Measured properties

| composition | unit cell, experimental |
|---|---|
| MnPt (powder, 293 K) | a = 4.003 Å, c = 3.671 Å |
| Cu | a = 3.6 Å |
| Ca3Be2(PO4)2(PO3OH)2(H2O)4 (fransoletite) | a = 7.348 Å, b = 15.052 Å, c = 7.068 Å |
| MgSiO3 (orthorhombic perovskite, synthesized at high pressure) | a = 4.78 Å, b = 4.93 Å, c = 6.91 Å |